formula	band gap (experimental) [eV]
InN (F-43m, film, zincblende, zero-density gap, corrected for band filling and calculated band-gap renormalization, spectroscopic ellipsometry, 298 K)	0.6
CdTe (film, approximate, absorber layer in CdS/CdTe solar cell, photoluminescence peak)	1.5
SnSe2 (P-3m1, CdI2 type, indirect, optical absorption edge, 300 K)	1.1
SnSe (grown by chemical vapour transport)	0.9